What is the band gap of CsAgTeS3? It is 2.4 eV. The valence and conduction bands of NaInS2 are separated by around 2.3 eV.